- K3H2P3O10(H2O) (acidic O-H, second of two hydrogen bonds, for O-H): bond length (experimental) 0.91 Å
- La (β, for La-La): bond length (experimental) 3.75 Å
- Ce2TeO2 (average, coordination number 4, for Ce-Te): bond length (experimental) 3.51 Å
- MnO (Fm-3m, NaCl type, for Mn-O): bond length (experimental) 2.215 Å
- Rb2Se (Fm-3m, anti-fluorite, for Rb-Se): bond length (experimental) 3.47 Å
- K2Mg2(SO4)3 (langbeinite, mean of 9 K-O, K(II) site, for K-O): bond length (experimental) 2.96 Å
- PdF2 (rutile type, four of the six M-X bonds, for Pd-F): bond length (experimental) 2.16 Å
- Pb3O4 (P42/mbc, powder, minium, tetragonal, Pb(II) site, shortest, for Pb-O, 298 K): bond length (experimental) 2.22 Å
- ThPd4 (Pm-3m, powder, L1_2 (Cu3Au type), for Th-Pd): bond length (experimental) 2.905 Å
- Sr2MnGaO5.5 (equatorial Mn-O, for Mn-O): bond length (experimental) 1.9001 Å
- La3Cu4P4O2 (P-P across the La layer, for P-P): bond length (experimental) 2.23 Å
- NaSn2F5 (average of the three bonds in the pyramidal Sn(II) site, for Sn-F): bond length (experimental) 2.12 Å